Cu2O (yellow series, n=1 state) by measurement -> exciton binding energy 150 meV
CuGaS2 by measurement -> exciton binding energy 29 meV
ZnSe (from n=1 to n=2 exciton separation, hydrogenic, 23 K) by measurement -> exciton binding energy 20 meV
CuInSe2 (from n=1 and n=2 exciton lines, Se-annealed, 4.2 K) by measurement -> exciton binding energy 5.1 meV
Si (bulk) by measurement -> exciton binding energy 15 meV
Cu2O (n=1 ground state, paraexciton) by measurement -> exciton binding energy 150 meV
InAs (4.2 K) by measurement -> exciton binding energy 1.7 meV
GaN (P63mc, wurtzite, C valence band exciton) by measurement -> exciton binding energy 23 meV
InAs (298 K) by measurement -> exciton binding energy 1 meV
ZnTe (F-43m, zincblende, exciton Rydberg) by measurement -> exciton binding energy 13 meV
CdS (Mott-Wannier exciton) by measurement -> exciton binding energy 28 meV
BN (hexagonal, indirect exciton, approximate) by measurement -> exciton binding energy 130 meV
ZnS (approximate) by measurement -> exciton binding energy 40 meV
ZnO (approximate, 298 K) by measurement -> exciton binding energy 60 meV
GaN (P63mc, film, wurtzite, A exciton, from n = 2 state, thick nearly strain-free layer, 2 K) by measurement -> exciton binding energy 26 meV
GaAs (1.4 K) by measurement -> exciton binding energy 4.7 meV